Values from experiment

composition & method & indentation hardness [GPa] \\
\hline
Zr0.85Y0.15O1.925 (Fm-3m, cubic fluorite, 298 K) & experiment & 15 \\